Ca3N2 (298 K) | measured | standard entropy 100 J/(mol K)
VC (298 K) | measured | standard entropy 27.6 J/(mol K)
BaCO3 (α, witherite, 298 K) | measured | standard entropy 112 J/(mol K)
WO2Cl2 (Immm, 298.15 K) | measured | standard entropy 200.8 J/(mol K)
Ag2O (298 K) | measured | standard entropy 121.42 J/(mol K)
Fe(OH)3 (298 K) | measured | standard entropy 106.97 J/(mol K)
MnO2 (298 K) | measured | standard entropy 53.14 J/(mol K)
CaAl2SiO6 (C2/c, Ca-Tschermak clinopyroxene, 298 K) | measured | standard entropy 139.3 J/(mol K)
AgI (298 K) | measured | standard entropy 115.5 J/(mol K)
NbI5 (298 K) | measured | standard entropy 340 J/(mol K)
Ni3Al (cubic, 298 K) | measured | standard entropy 113.8 J/(mol K)
K2O (298 K) | measured | standard entropy 98.3 J/(mol K)
TlCl3 (298 K) | measured | standard entropy 152.3 J/(mol K)
Mg(NO3)2(H2O)6 (P21/c, 298.15 K) | measured | standard entropy 452 J/(mol K)
CdF2 (cubic, 298 K) | measured | standard entropy 77.4 J/(mol K)
Ca3Al2O6 (Pm-3m, cubic, E9_1 type, 298 K) | measured | standard entropy 205.4 J/(mol K)
B10H14 (monoclinic) | measured | standard entropy 176 J/(mol K)
Cr (298.15 K) | measured | standard entropy 23.618 J/(mol K)
LaCl3 (hexagonal, 298 K) | measured | standard entropy 137.7 J/(mol K)
Ca2Mg5Si8O22(OH)2 (C2/m, tremolite, 298.15 K) | measured | standard entropy 548.9 J/(mol K)
Sm (298 K) | measured | standard entropy 69.6 J/(mol K)
SiO2 (298 K) | measured | standard entropy 42.3 J/(mol K)
SrCO3 (orthorhombic, 298 K) | measured | standard entropy 97.1 J/(mol K)
W (298.15 K) | measured | standard entropy 32.63 J/(mol K)